Laboratory data

Pu (0.01 at% Mg, for Mg, 807 K) | experimental | diffusion coefficient 1.3e-09 cm²/s
LiNi0.5Mn0.5O2 (film, apparent, during Li insertion, for Li) | experimental | diffusion coefficient 3.13e-13 cm²/s
Ti (P63/mmc, α, for C, 1108 K) | experimental | diffusion coefficient 1.3e-08 cm²/s
Mn0.197Ni0.803 (intrinsic (partial) coefficient, for Mn, 1323 K) | experimental | diffusion coefficient 6.63e-10 cm²/s